Reported measurements

| compound | melting point [°C], measured |
|---|---|
| TlPO3 | 438 |
| (NH4)2SO4 (orthorhombic, closed system, decomposes in open system) | 513 |
| FeSi (congruent) | 1410 |
| Sm(BrO3)3(H2O)9 | 74.5 |